Values from experiment

BP by measurement -> unit cell a = 4.538 Å
SN (film, ε, epitaxial on KBr) by measurement -> unit cell a = 3.92 Å, c = 5.81 Å
Tl (Im-3m, A2, phase stable above 230 C) by measurement -> unit cell a = 3.871 Å
Ca(UO2)2Si2O7(H2O)6 (uranophane) by measurement -> unit cell a = 15.87 Å, b = 7.05 Å, c = 6.66 Å